Reported measurements

- Nb0.9V0.1: unit cell (measured) a = 3.3 Å
- K4BaTa6Si4O26 (P-62m, powder): unit cell (measured) a = 9.05 Å, c = 7.81 Å